Energy gap
- Cu₂HgGeS₄: 1.6 eV
- Ba₄Ge₃S₉Cl₂: 2.91 eV